Reported measurements

Experiments find that K (enthalpy of atomization from standard state, 298 K) has a cohesive energy of 89 kJ/mol.